composition & method & Young's modulus [GPa] \\
\hline
Ta (bcc, 293 K) & experiment & 186 \\
Al2O3 (continuous filament, along its axis) & experiment & 483 \\
SiC (ceramic, sintered, typical of literature values, 1673 K) & experiment & 372 \\
Mg80Y5Ni15 (amorphous, metallic glass ribbon) & experiment & 46 \\
Mo (fiber) & experiment & 320 \\
ZnSe & experiment & 76.1 \\
Ag0.43Pb18Sb1.2Te20 (polycrystal, hot-pressed) & experiment & 57.92 \\
Al (approximate, listed for aluminium and its alloys) & experiment & 70 \\